{"formula": "Pb2Cu(PO4)(CrO4)(OH) (vauquelinite, P21/n setting)", "source": "experimental", "unit cell": "a = 13.68 Å, b = 5.83 Å, c = 9.53 Å"}
{"formula": "La0.4Sr1.6NiO4 (I4/mmm, powder, K2NiF4 type)", "source": "experimental", "unit cell": "a = 3.82 Å, c = 12.33 Å"}
{"formula": "Ca(OH)Cl (P63mc, powder, E03 type)", "source": "experimental", "unit cell": "a = 3.84 Å"}
{"formula": "Tl4GeS4 (monoclinic)", "source": "experimental", "unit cell": "c = 7.59 Å"}
{"formula": "PbSnS2 (teallite)", "source": "experimental", "unit cell": "b = 4.28 Å, c = 11.33 Å"}
{"formula": "CePO4 (monoclinic)", "source": "experimental", "unit cell": "a = 6.774 Å, b = 7.014 Å, c = 6.453 Å"}
{"formula": "CaThO3 (perovskite type, pseudocubic cell)", "source": "experimental", "unit cell": "a = 8.74 Å"}
{"formula": "TbCo3H1.8", "source": "experimental", "unit cell": "a = 5.01 Å, c = 26.74 Å"}
{"formula": "C (β-graphite, rhombohedral)", "source": "experimental", "unit cell": "a = 2.461 Å, c = 10.064 Å"}
{"formula": "Cl (orthorhombic)", "source": "experimental", "unit cell": "a = 6.22 Å"}
{"formula": "CaWO4 (I41/a, scheelite, 298 K)", "source": "experimental", "unit cell": "a = 5.242 Å, c = 11.372 Å"}
{"formula": "Er0.4Pr1.6Co13Fe4 (R-3m, Th2Zn17 type)", "source": "experimental", "unit cell": "a = 8.424 Å, c = 12.36 Å"}
{"formula": "Cs2UCl6 (P-3m1, K2GeF6 type)", "source": "experimental", "unit cell": "a = 7.478 Å, c = 6.026 Å"}
{"formula": "Th(WO4)2 (orthorhombic)", "source": "experimental", "unit cell": "a = 9.68 Å, b = 10.4 Å, c = 14.61 Å"}
{"formula": "MgSO4(H2O)5 (pentahydrite)", "source": "experimental", "unit cell": "a = 6.314 Å, b = 10.565 Å, c = 6.03 Å"}
{"formula": "Al6Si2O13 (3:2 mullite, 298 K)", "source": "experimental", "unit cell": "a = 7.557 Å, b = 7.688 Å, c = 2.884 Å"}
{"formula": "TiO2 (P42/mnm, rutile)", "source": "experimental", "unit cell": "c = 3 Å"}
{"formula": "Na2Cu(CO3)2", "source": "experimental", "unit cell": "a = 6.17 Å, b = 8.171 Å, c = 5.648 Å"}
{"formula": "LiFeO2 (LiFeO2 type)", "source": "experimental", "unit cell": "a = 4.141 Å"}
{"formula": "PdO (tetragonal)", "source": "experimental", "unit cell": "c = 5.33 Å"}
{"formula": "Fe2CuS3 (cubanite)", "source": "experimental", "unit cell": "a = 6.46 Å, b = 11.117 Å, c = 6.233 Å"}
{"formula": "CuDy3SiSe7 (hexagonal)", "source": "experimental", "unit cell": "a = 10.28 Å"}
{"formula": "Hf5Ga3 (P63/mcm, Si3Mn5 type)", "source": "experimental", "unit cell": "c = 5.686 Å"}
{"formula": "NH4ClO3 (R3m, KBrO3 type)", "source": "experimental", "unit cell": "a = 6.084 Å, c = 8.166 Å"}
{"formula": "K10Nb22Ge4O68 (P-62m, powder, hexagonal)", "source": "experimental", "unit cell": "a = 9.112 Å, c = 20.01 Å"}
{"formula": "CaB2O4 (calciborite)", "source": "experimental", "unit cell": "a = 8.38 Å, b = 13.82 Å, c = 5.006 Å"}
{"formula": "Fe7S8 (pyrrhotite 4C)", "source": "experimental", "unit cell": "a = 11.902 Å, b = 6.859 Å, c = 22.787 Å"}
{"formula": "Na0.993Li0.007V2O5", "source": "experimental", "unit cell": "a = 11.314 Å, b = 3.61 Å, c = 4.802 Å"}
{"formula": "ErCo3B2 (P6/mmm, 298 K)", "source": "experimental", "unit cell": "a = 5.006 Å"}
{"formula": "AgZnF3 (perovskite, cubic or pseudocubic perovskite cell)", "source": "experimental", "unit cell": "a = 3.98 Å"}
{"formula": "UPd2Si2 (I4/mmm, ThCr2Si2 type)", "source": "experimental", "unit cell": "a = 4.089 Å, c = 10.051 Å"}
{"formula": "Zr (P6/mmm, ω, metastable, retained after high pressure, 298 K)", "source": "experimental", "unit cell": "a = 5.036 Å, c = 3.109 Å"}